Values from experiment

As measured, Sb2Te3 is found to have a melting point of 893.15 K.

HCl (solid) was studied experimentally, and its melting point equals 158.74 K.

Mo (bcc) was studied experimentally, and its melting point equals 2900 K.

K (bcc) was studied experimentally, and its melting point equals 336.35 K.

As measured, Pr2O3 (cubic) is found to have a melting point of 2570 K.

As measured, Mo (temperature on IPTS-68 scale) is found to have a melting point of 2897 K.

As measured, Bi (IPTS-68 scale) is found to have a melting point of 544.59 K.

As measured, SiH3CN is found to have a melting point of 307 K.